| composition | density [g/cm³], lab-measured |
|---|---|
| K(UO2)(AsO4)(H2O)3 (P4/ncc, abernathyite, X-ray density) | 3.6 |
| P4O6 (monoclinic, 293 K) | 2.1 |
| ZnS (P63mc, wurtzite, 298 K) | 4.1 |
| Cr7C3 (P31c, hexagonal) | 6.9 |
| Gd4Si3O12 (hexagonal) | 6.3 |
| Cd (200 K) | 8.7 |
| GdCl3 (288 to 298 K) | 4.6 |
| Ru(NH3)5N2Cl2 (cubic) | 1.8 |